As measured, Ag (cubic, 293 K) is found to have a density of 10.5 g/cm³. Ni2Si was studied experimentally, and its density equals 7.89 g/cm³. As measured, W (cubic, 2073 K) is found to have a density of 18.741 g/cm³. As measured, KN3 (body-centred tetragonal) is found to have a density of 2.04 g/cm³. As measured, AuCuTe4 (kostovite) is found to have a density of 8.43 g/cm³. As measured, KAl3(SO4)2(OH)6 (alunite, calculated X-ray density) is found to have a density of 2.82 g/cm³. HfB (cubic, theoretical density) was studied experimentally, and its density equals 12.8 g/cm³. La (293 K) was studied experimentally, and its density equals 6.16 g/cm³. Al2O3 (R-3c, ceramic, α, hot-pressed cutting tool) was studied experimentally, and its density equals 3.973 g/cm³. As measured, Ca3Si3O9 (P-1, wollastonite, triclinic C-1 cell) is found to have a density of 2.937 g/cm³. Al2O3 (ceramic, sintered) was studied experimentally, and its density equals 3.98 g/cm³. Au (film, electroplated, 99.999+% pure) was studied experimentally, and its density equals 19.3 g/cm³. As measured, Cs2Sn2Se5(H2O)1 (orthorhombic) is found to have a density of 4.318 g/cm³. As measured, KAlSiO4 (P6322, kaliophilite, calculated from X-ray cell) is found to have a density of 2.65 g/cm³. PrB4 (tetragonal) was studied experimentally, and its density equals 5.74 g/cm³. AgGaS2 was studied experimentally, and its density equals 4.58 g/cm³. As measured, Si3N4 (theoretical full density) is found to have a density of 3.19 g/cm³. As measured, Ca2SiO4 (Pnma, olivine) is found to have a density of 2.969 g/cm³. Al6Si2O13 (mullite, discontinuous crystalline fibre, 3 um diameter) was studied experimentally, and its density equals 3.2 g/cm³. CoS2 (Pa-3, cattierite, from X-ray cell) was studied experimentally, and its density equals 4.82 g/cm³. As measured, Be3Al2Si6O18 (beryl, natural emerald, trace Cr, Gachala Colombia) is found to have a density of 2.7 g/cm³. As measured, S (rhombic (S8), 368.55 K) is found to have a density of 2.04 g/cm³. As measured, CoCl2(H2O)6 is found to have a density of 1.9 g/cm³. As measured, Mg3(PO4)2 is found to have a density of 2.74 g/cm³. As (gray (metallic), rhombohedral) was studied experimentally, and its density equals 5.72 g/cm³. As measured, Be3Al2(SiO3)6 (P6/mcc, beryl, natural emerald, Muzo, Colombia) is found to have a density of 2.7 g/cm³. C60 (Immm, polycrystal, 3D-polymerized body-centred orthorhombic, phase C, quenched from 13 GPa, 670 K) was studied experimentally, and its density equals 2.3 g/cm³. Fe (ingot iron, 99.9+%) was studied experimentally, and its density equals 7.86 g/cm³. SiO2 (C2/c, coesite) was studied experimentally, and its density equals 2.909 g/cm³. Si3N4 (β) was studied experimentally, and its density equals 3.187 g/cm³. As measured, Ca3Al2(SiO4)3 (Ia-3d, grossular) is found to have a density of 3.65 g/cm³. As measured, HgTe (F-43m, zincblende) is found to have a density of 8.08 g/cm³.